formula & method & refractive index \\
\hline
MgO (polycrystal, approximate, hot-pressed, infrared) & experiment & 1.69 \\
CaAl2Si4O12(H2O)4 (at 589 nm, laumontite, greatest principal value) & experiment & 1.522 \\
Si (at 8500 nm, 299 K) & experiment & 3.4182 \\
Ag3AsS3 (at 1129 nm, proustite, along c) & experiment & 2.5756 \\
Gd2(MoO4)3 (at 1064 nm, along a) & experiment & 1.8146 \\
Zn5(OH)8Cl2(H2O) (R-3m, at 589 nm, simonkolleite, in the basal plane) & experiment & 1.657 \\
Zn3(PO4)2(H2O)4 (Pnma, at 589 nm, hopeite, greatest principal value) & experiment & 1.582 \\
Mg6(OH)8Si4O10 (at 589 nm, chrysotile, middle principal value) & experiment & 1.543 \\